[lab-measured] Ca3V2Si3O12 (Ia-3d, goldmanite (garnet), octahedral site, for V-O): bond length = 2 Å
[lab-measured] Po (Pm-3m, α-Po, for Po-Po): bond length = 3.4 Å
[lab-measured] AmAs (Fm-3m, NaCl type (B1), for Am-As): bond length = 2.9 Å
[lab-measured] S (R-3, rhombohedral S6 (cyclo-S6), for S-S, 183 K): bond length = 2.1 Å
[lab-measured] O2 (γ, for O-O): bond length = 1.2 Å
[lab-measured] Be (P63/mmc, hcp, for Be-Be, 298 K): bond length = 2.2 Å
[lab-measured] NbSe3 (P21/m, NbSe3 type, monoclinic, Nb II-Se(1), cap, for Nb-Se): bond length = 2.9 Å
[lab-measured] KIrO3 (Pn-3, KSbO3 type, for Ir-O): bond length = 1.9 Å
[lab-measured] (XeF)(AsF6) (shorter of two unequal bonds, for Xe-F): bond length = 1.9 Å
[lab-measured] VC (Fm-3m, NaCl type, for V-C): bond length = 2.1 Å
[lab-measured] Te (α, hP3, for Te-Te, 298 K): bond length = 2.8 Å
[lab-measured] Lu (P63/mmc, α (hcp), mean over the 12 nearest neighbours, for Lu-Lu, 298 K): bond length = 3.5 Å
[lab-measured] Fe0.5Cu0.5Cr2S4 (F-43m, powder, cation-ordered spinel, to S(1) site, for Cr-S, 298 K): bond length = 2.4 Å
[lab-measured] FeS (P4/nmm, powder, mackinawite, for Fe-S): bond length = 2.3 Å
[lab-measured] PdF2 (P42/mnm, rutile, four shorter bonds, for Pd-F): bond length = 2.2 Å
[lab-measured] KIO3 (Pm-3m, perovskite, for K-O): bond length = 3.2 Å
[lab-measured] SrSe (Fm-3m, NaCl type, for Sr-Se): bond length = 3.1 Å
[lab-measured] NbF5 (NbF5 type, monoclinic, terminal F, average, for Nb-F): bond length = 1.8 Å
[lab-measured] Al2O3 (γ, spinel type, for Al-O): bond length = 1.8 Å
[lab-measured] Hg2(BrO3)2 (for Hg-O): bond length = 2.2 Å
[lab-measured] KAu(NO3)4 (P21/c, shortest of four distinct K-O distances, for K-O): bond length = 2.7 Å
[lab-measured] Mg2Zn11 (Mg2Zn11 type, cP39, Zn(1)-Zn(5), for Zn-Zn): bond length = 2.6 Å
[lab-measured] NdAl3(BO3)4 (R32, for Nd-O): bond length = 2.4 Å
[lab-measured] LaCo5P3 (Cmcm, for La-La): bond length = 3.6 Å
[lab-measured] CaF2 (8-coordinated, for Ca-F): bond length = 2.4 Å
[lab-measured] Mo (bcc, for Mo-Mo): bond length = 2.7 Å
[lab-measured] RbBr (Fm-3m, NaCl type, for Rb-Br): bond length = 3.4 Å
[lab-measured] Be3Al2Si6O18 (beryl, six equal, octahedral Al site, for Al-O): bond length = 1.9 Å
[lab-measured] Ce(Fe0.90Al0.10)13 (amorphous, for Fe-Fe): bond length = 2.5 Å
[lab-measured] NaI (Fm-3m, rocksalt, for Na-I, 293 K): bond length = 3.2 Å
[lab-measured] La0.7Sr0.3Mn0.9Fe0.1O3 (R-3c, for Mn-O, 298 K): bond length = 2 Å
[lab-measured] GeO2 (quartz, mean over the polyhedron, for Ge-O): bond length = 1.7 Å